Experimental results

compound, source, hyperfine field [kOe]
"MnP (second of two lines, for Mn, 82 K)", measured, 110.8
"MnFe2O4 (Fd-3m, spinel, octahedral B site, for Fe, 298 K)", measured, 430
"Rh2FeSn (Heusler, for Sn, 88 K)", measured, 59.1
"YbCl3(H2O)6 (171Yb, at or below 20 K, slow paramagnetic relaxation, for Yb)", measured, 2900
"FeCl3 (saturation value, for Fe, 0 K)", measured, 458
"Fe3O4 (Fd-3m, magnetite, inverse spinel, octahedral B site, Fe2+/Fe3+ averaged by electron exchange, for Fe, 300 K)", measured, 450
"Fe3O4 (film, magnetite, higher-field sextet, laser-treated steel surface B1, for Fe, 298 K)", measured, 490
"Fe2C (ε-carbide, hexagonal, first of two components, extracted from tempered Fe-C-Si alloy, for Fe)", measured, 230
"Fe2CrAl (polycrystal, B2, weak high-field peak of distribution, disordered alloy, for Fe, 40 K)", measured, 335
"Fe2O3 (R-3c, hematite, for Fe, 0 K)", measured, 544
"Fe3B7O13Br (trigonal boracite, site C, for Fe, 14.9 K)", measured, 51.5
"UCu5Sn (powder, average field at the Sn site, for Sn, 4.2 K)", measured, 67.1
"Fe0.66Ti0.34 (Fe on 6h site, for Fe, 20.4 K)", measured, 97
"CuFeS2 (I-42d, chalcopyrite, for Fe, 80 K)", measured, 365
"Y2Co14B (Co site with 9Co, 2Y, 2B neighbours, for Co, 4.2 K)", measured, 94
"TlBa2YCu2O7 (Cu site in CuO2 plane, antiferromagnetic phase, low temperature, for Cu)", measured, 86.2